Values from experiment

| compound | unit cell, experimental |
|---|---|
| In(H2O)2(BP2O8)(H2O) (hexagonal) | a = 9.57 Å |
| Nd4Os6O19 (I23, cubic, La4M6O19 type) | a = 8.96 Å |